compound & method & extinction coefficient \\
\hline
Cu (at 950 nm, 293 K) & experiment & 6.22 \\
In (film, at 600 nm, 295 K) & experiment & 5.02 \\
InP (at 620 nm, 300 K) & experiment & 0.298 \\
Ti (film, about 630 nm implied by the tabulated k and absorptivity) & experiment & 3.28 \\
Pu (at 546.1 nm, δ) & experiment & 3.61 \\
Co (at 563.5 nm, in the basal plane) & experiment & 3.72 \\
GaP (at 1000 nm) & experiment & 0.0001 \\
Cu (at 191.6 nm) & experiment & 1.388 \\
SiO2 (amorphous, at 9091 nm, vitreous silica, at 1100 cm-1, peak of k in Si-O-Si stretch band) & experiment & 2.82 \\
SiO2 (amorphous, film, at 8197 nm, chemically deposited layer) & experiment & 0.44 \\
Pt (at 619.9 nm) & experiment & 4.07 \\
Fe3O4 (visible light) & experiment & 0.7 \\
Al (at 633 nm) & experiment & 7.65 \\
Be (at 488 nm) & experiment & 3.17 \\
PbS (at 488 nm, 298 K) & experiment & 2 \\
Cu0.24Ni0.76 (at 589.3 nm, composition converted from 75 vol% Ni) & experiment & 3.15 \\
Cu (film, at 450 nm, vacuum-deposited thin film) & experiment & 2.2 \\
SiO2 (amorphous, at 12500 nm, 298 K) & experiment & 0.343 \\
CdS (at 633 nm, in the basal plane) & experiment & 0.01 \\
Mo (at 2480 nm) & experiment & 13.55 \\
SiO2 (amorphous, at 10000 nm) & experiment & 0.509 \\
As40S60 (amorphous, film, at 632.8 nm, before light exposure) & experiment & 0.001 \\